Experimental results

Experiments find that Pt0.678Rh0.322 has a melting point of 1900 °C.

Experiments find that Y5Si3 (congruent) has a melting point of 1850 °C.

Experiment gives YN (approximate) a melting point of 2670 °C.

Experiment gives MoPd (hexagonal close-packed, incongruent, peritectic) a melting point of 1760 °C.

Experiments find that ScN (Fm-3m, NaCl type) has a melting point of 2700 °C.

Experiment gives Os a melting point of 3100 °C.

Experiment gives FeO (wustite) a melting point of 1370 °C.

Experiments find that NaH2PO4(H2O)2 has a melting point of 60 °C.

Experiment gives RhSb3 (Im-3, skutterudite, incongruent, peritectic temperature) a melting point of 900 °C.

Experiments find that Rb2CO3 has a melting point of 835 °C.

Experiment gives TiN a melting point of 3200 °C.

Experiments find that Na4MnCl6 (incongruent) has a melting point of 445 °C.

Experiments find that Na2V3F11 has a melting point of 830 °C.

Experiments find that ZrMo2 (Fd-3m, C15 MgCu2 type, incongruent) has a melting point of 1880 °C.

Experiments find that LiPO3 has a melting point of 665 °C.

Experiments find that Mg2Pb has a melting point of 538 °C.

Experiment gives BiCl3 (mean of a reported range) a melting point of 231 °C.

Experiment gives S (approximate value) a melting point of 115 °C.

Experiment gives Ta3B4 (incongruent) a melting point of 3030 °C.

Experiments find that Pr has a melting point of 936 °C.

Experiments find that Zn (commercial purity, approximate) has a melting point of 419 °C.

Experiments find that KF has a melting point of 865 °C.

Experiment gives TmBr3 a melting point of 954 °C.

Experiment gives PbCl2 a melting point of 500 °C.